Experimental results

Experiment gives TlPF6 (298 K) a density of 4.6 g/cm³.
Experiments find that Mn2SiO4 (tephroite) has a density of 4 g/cm³.